Measured properties

S (β-monoclinic, to equilibrium liquid) by measurement -> melting point 115.21 °C
BaCl2 by measurement -> melting point 962 °C
Mg3(AsO4)2 by measurement -> melting point 1315 °C
UCo2 (congruent, read from phase diagram) by measurement -> melting point 1170 °C
Zr (β, bcc) by measurement -> melting point 1855 °C
ClF (solid) by measurement -> melting point -155 °C
Li2O (antifluorite) by measurement -> melting point 1427 °C
Yb4Si3O12 by measurement -> melting point 1949 °C
Re3B (orthorhombic, approximate) by measurement -> melting point 2150 °C
Al6Si2O13 (mullite, incongruent) by measurement -> melting point 1850 °C
RbZrF5 by measurement -> melting point 410 °C
Ho2O3 by measurement -> melting point 2400 °C
K2B4O7 by measurement -> melting point 816 °C
Nb by measurement -> melting point 2473 °C
YFeO3 (approximate) by measurement -> melting point 1700 °C
SnBi4Se7 (trigonal, incongruent) by measurement -> melting point 665 °C
H2SO4 by measurement -> melting point 10.46 °C
La3Se4 (I-43d, Th3P4 type) by measurement -> melting point 1850 °C
Pu by measurement -> melting point 641 °C
Nd (β, bcc) by measurement -> melting point 1024 °C
K2PdCl4 (congruent) by measurement -> melting point 534 °C
Cr2B by measurement -> melting point 1875 °C
YCa4O(BO3)3 (approximate) by measurement -> melting point 1510 °C
Ni by measurement -> melting point 1456 °C